Measured properties

AuGa (Pnma, MnP type, congruent) | measured | melting point 461.3 °C
SnCl2 | measured | melting point 250 °C
MoF5 (triple point) | measured | melting point 67 °C
Ra (Im-3m, bcc) | measured | melting point 700 °C
Al6Si2O13 (mullite, congruent, metastable, single-phase mullite without alumina nuclei, approximate) | measured | melting point 1890 °C
Bi2Te3 (R-3m) | measured | melting point 575 °C
NaOH(H2O) (congruent) | measured | melting point 58 °C
Na2Se3 | measured | melting point 313 °C
Ho2Ge2Se7 (congruent) | measured | melting point 1000 °C
Ba(OH)2 | measured | melting point 408 °C
CaS | measured | melting point 2524 °C
Sr4OI6 | measured | melting point 675 °C